Band gap
- BaPt4Ge12: 0 eV
- platinum disulphide (PtS2): 0.95 eV
- platinum diantimonide (PtSb2): 0.1 eV
- PuRh3: 0 eV
- plutonium beryllide (PuBe13): 0 eV
- PuPt3: 0 eV